Measured properties

Mo (Im-3m, polycrystal, bcc) by measurement -> longitudinal speed of sound 6485 m/s